[measured] C (Fd-3m, diamond): longitudinal speed of sound = 18240 m/s
[measured] Fe (Im-3m, polycrystal, bcc): longitudinal speed of sound = 5912 m/s